According to lab measurements, Fe2O3 (γ, cation-deficient spinel) has a unit cell of a = 8.346 Å.
According to lab measurements, MgAl2(SO4)4(H2O)22 (pickeringite, monoclinic) has a unit cell of a = 20.8 Å, b = 24.2 Å, c = 6.18 Å.